{"formula": "HgLu (Pm-3m, CsCl type, 298 K)", "source": "lab-measured", "unit cell": "a = 3.607 Å"}
{"formula": "Ba3Mn6Se(GeSe4)4(H2O)19 (triclinic, 203 K)", "source": "lab-measured", "unit cell": "a = 12.184 Å, b = 15.089 Å, c = 15.868 Å"}